Values from experiment

When YVO3 (distorted perovskite, V sublattice) is measured, the Néel temperature is 114 K.
Researchers measured Ce3Al (Pm-3m, β, Cu3Au type) and found that its Néel temperature is 9 K.
When Fe2O3 (β) is measured, the Néel temperature is 107 K.
Researchers measured FeSn2 (C16) and found that its Néel temperature is 378 K.